Researchers measured CaCO3 (Pnma, at 589 nm, aragonite, least principal value, 291 K) and found that its refractive index is 1.53.
Researchers measured UO2(NO3)2(H2O)3 (at 589 nm, least principal value) and found that its refractive index is 1.504.
Researchers measured MgFe2O4 (at 589 nm, magnesioferrite) and found that its refractive index is 2.39.
Researchers measured SiO2 (at 193 nm, quartz, along c) and found that its refractive index is 1.6741.